- RbBr (Fm-3m, rock salt, 295 K): Grüneisen parameter (lab-measured) 1.5
- Sb: Grüneisen parameter (lab-measured) 0.92
- Fe2SiO4 (Fd-3m, spinel, thermodynamic gamma from measured heat capacity): Grüneisen parameter (lab-measured) 1.3
- MgO (Fm-3m, polycrystal, periclase, 307.6 K): Grüneisen parameter (lab-measured) 1.6